Measured properties

According to lab measurements, CuBr (298 K) has a heat capacity of 55 J/(mol K).
According to lab measurements, Ni (fcc) has a heat capacity of 27 J/(mol K).
In the laboratory, As (273 K) shows a heat capacity of 24 J/(mol K).
In the laboratory, VO2 (A (low-temperature), 298 K) shows a heat capacity of 63 J/(mol K).
According to lab measurements, CaO (lime, 298 K) has a heat capacity of 43 J/(mol K).
According to lab measurements, Y (hcp, 298 K) has a heat capacity of 27 J/(mol K).
According to lab measurements, MgO (tabulated as constant-volume specific heat, 300 K) has a heat capacity of 38 J/(mol K).
According to lab measurements, Y has a heat capacity of 26 J/(mol K).
According to lab measurements, Al (298 K) has a heat capacity of 24 J/(mol K).
According to lab measurements, SiO2 (quartz) has a heat capacity of 42 J/(mol K).
In the laboratory, CsI (cubic) shows a heat capacity of 53 J/(mol K).
In the laboratory, U (293 K) shows a heat capacity of 28 J/(mol K).